Values from experiment

- Sr(Mn0.5W0.5)O3 (Fm-3m, (NH4)3FeF6 type): unit cell (measured) a = 8.01 Å
- BeTe (F-43m, zincblende (sphalerite type)): unit cell (measured) a = 5.62 Å